Laboratory data

BN (hexagonal, pyrolytic BN, along c, 1073 K) | experimental | thermal conductivity 2.9 W/(m K)
Si0.8Ge0.2 (polycrystal, 2.2e+20 carriers per cm³, lattice part, n-type P-doped, grain size 1-10 um, 298 K) | experimental | thermal conductivity 3.8 W/(m K)